Measured properties

composition	thermal conductivity (experimental) [W/(m K)]
Si0.6Al0.4NO (film, cross-plane, 0.5-2.0 um sputtered film on silicon)	0.83
Sr (298 K)	35
Al (99.5% purity, dense, 293 K)	235
SiO2 (amorphous, fused silica, fiber, nearly pure silica)	1.1
ThO2 (1000 K)	4
Zr0.924Y0.076O1.962 (ceramic, fully dense, 6-8 wt% Y2O3, formula for 7 wt%, 1273 K)	2.3
As2Te3 (polycrystal, 298 K)	1
H2O (ice, 253 K)	2.5
Fe (high purity, 293 K)	80
Ba0.917Ca0.083TiO3 (ceramic, 298 K)	3.5
La2CaB10O19 (along [010])	5.7
Cr2N (298 K)	22
ZrO2 (approximate value, 1773 K)	2.5
Al2O3 (ceramic, 99.6% alumina substrate)	26
HfO2 (monoclinic, 823 K)	2.2
H2 (solid, normal hydrogen, at melting point, 13.947 K)	0.9
SiO2 (amorphous, 300 K)	1.4
U (depleted uranium, 373 K)	30
Al (700 K)	224
InSb (n-type, doped thermoelectric material, 773 K)	7.5
Sb (800 K)	17
NbC (Fm-3m, NaCl type, 298 K)	14